Experimental results

composition	defect level below the conduction band (measured) [kcal/mol]
ZnTe (donor, for excess Zn)	5.8
ZnO (donor, for Zn interstitial)	1.2